Values from experiment

## Ti (α (hcp), for Ti)
Experimental results
activation energy of diffusion: 3.1 eV

## SiO2 (amorphous, film, thermal oxide, Cu ions, field 1.0 MV/cm, for Cu)
Experimental results
activation energy of diffusion: 1.5 eV

## CoSi2 (film, volume diffusion, for B, 673 to 1073 K)
Experimental results
activation energy of diffusion: 2 eV

## Ta (Im-3m, bcc, dilute limit, for D)
Experimental results
activation energy of diffusion: 0.15 eV

## Ti0.95Fe0.05 (beta, for Fe, 1198 to 1473 K)
Experimental results
activation energy of diffusion: 1.7 eV

## Ag (dilute, for Ni, 1023 to 1223 K)
Experimental results
activation energy of diffusion: 2.4 eV

## KAlSi3O8 (orthoclase, natural Or94 sample, under hydrothermal pressure, cylindrical diffusion model, for Rb, 973 to 1073 K)
Experimental results
activation energy of diffusion: 3.2 eV

## GaAs (fast, likely interstitial diffusion, for Cu)
Experimental results
activation energy of diffusion: 0.52 eV

## Au (at 0.75-0.99 of melting point, for Ag)
Experimental results
activation energy of diffusion: 1.8 eV

## Na (Im-3m, bcc, for Na)
Experimental results
activation energy of diffusion: 0.43 eV

## SnO2 (polycrystal, in air, for Sn, 1253 to 1653 K)
Experimental results
activation energy of diffusion: 5.1 eV

## Si (amorphous, hydrogenated a-Si:H, trap-limited, approximate value, for H)
Experimental results
activation energy of diffusion: 1.5 eV